Measured properties

Measurements on Gd3Fe5O12 (Ia-3d, garnet, absolute saturation moment) yield a saturation moment per atom of 0.758 μB. Measurements on Mg1.04Fe1.94V0.02O4 (Fd-3m, ceramic, spinel, quenched from 900 C, 0 K) yield a saturation moment per atom of 0.297 μB. By experiment, one obtains for UNi2 (P63/mmc, MgZn2 type, 4.2 K) a saturation moment per atom of 0.04 μB. By experiment, one obtains for Gd2Fe17 a saturation moment per atom of 1.2 μB. By experiment, one obtains for Co2FeGa a saturation moment per atom of 1.29 μB. By experiment, one obtains for Ba2Zn2Fe28O46 (X-type hexaferrite) a saturation moment per atom of 0.705 μB. Measurements on USTe (Pnma, PbCl2 type) yield a saturation moment per atom of 0.23 μB. By experiment, one obtains for CoMnSb (F-43m, C1b) a saturation moment per atom of 1.33 μB. By experiment, one obtains for Y2Ni17 a saturation moment per atom of 0.26 μB. Measurements on CrS1.19 (NiAs type) yield a saturation moment per atom of 0.0502 μB. By experiment, one obtains for UCu2Ge2 (I4/mmm) a saturation moment per atom of 0.176 μB. By experiment, one obtains for Tb3Fe5O12 (garnet, spontaneous magnetisation at T, ferrimagnet, along [111], 208 K) a saturation moment per atom of 0.0493 μB. By experiment, one obtains for Mn3.535Cr0.465N0.88375 (powder, perovskite type) a saturation moment per atom of 0.147 μB. By experiment, one obtains for CrTe (P63/mmc, B8_1 (NiAs type), given as 2S) a saturation moment per atom of 1.23 μB. Measurements on Co (P63/mmc, hcp, total moment including orbital part, 0 K) yield a saturation moment per atom of 1.73 μB. By experiment, one obtains for Fe (α, bcc) a saturation moment per atom of 2.216 μB. Measurements on Fe (bcc, low temperature, from saturation magnetisation) yield a saturation moment per atom of 2.22 μB. By experiment, one obtains for Co2FeAl0.3Si0.7 (film, Heusler, epitaxial film) a saturation moment per atom of 1.23 μB. Measurements on Co0.855P0.145 (amorphous, per Co atom, extrapolated to 0 K, 0 K) yield a saturation moment per atom of 0.752 μB. Measurements on Gd yield a saturation moment per atom of 7.62 μB. Measurements on Sr2FeMoO6 (double perovskite, highly B-site ordered sample, highest value obtained) yield a saturation moment per atom of 0.39 μB. Measurements on Cu2MnAl (Heusler, 0 K) yield a saturation moment per atom of 1.03 μB. Measurements on Fe2O3 (γ (cubic, spinel type), at saturation) yield a saturation moment per atom of 0.478 μB. By experiment, one obtains for Fe90Zr10 (amorphous, average moment per Fe atom) a saturation moment per atom of 1.17 μB. By experiment, one obtains for Nd2Co12Si2B (4.2 K) a saturation moment per atom of 1.02 μB. By experiment, one obtains for Nd3Fe24.5Cr4.5 (C2/m, powder, 298 K) a saturation moment per atom of 1.01 μB. Measurements on LuFe10V2 (ThMn12 type, 4.2 K) yield a saturation moment per atom of 1.19 μB. Measurements on ErAl2 (Fd-3m, C15) yield a saturation moment per atom of 2.53 μB. By experiment, one obtains for Fe (extrapolated to 0 K, 0 K) a saturation moment per atom of 2.219 μB. Measurements on MnV2O4 (spinel) yield a saturation moment per atom of 0.293 μB. By experiment, one obtains for ZrFe2 a saturation moment per atom of 1.07 μB. Measurements on Fe2O3 (maghemite (gamma)) yield a saturation moment per atom of 0.478 μB.